Measured properties

compound, source, density [g/cm³]
ThSiSe (tetragonal), lab-measured, 7.99
PbGeS3 (monoclinic), lab-measured, 5.05
"PbAgSbS3 (P21/c, freieslebenite, calculated from X-ray cell)", lab-measured, 6.22
Pm (298 K), lab-measured, 7
"FeYbO3 (Pnma, orthorhombic)", lab-measured, 8.35
"NaSb(OH)6 (P42/n, mopungite, X-ray density)", lab-measured, 3.264
Na12Mg7(SO4)13(H2O)15 (loeweite), lab-measured, 2.37
FeAl2(SO4)4(H2O)22 (halotrichite), lab-measured, 1.9
"Ca3Cr2(SiO4)3 (Ia-3d, uvarovite (garnet))", lab-measured, 3.83
Mo3Al, lab-measured, 8.2
"Na2Se (Fm-3m, fluorite)", lab-measured, 2.61
"SnO2 (P42/mnm, cassiterite, specific gravity of natural gem)", lab-measured, 6.95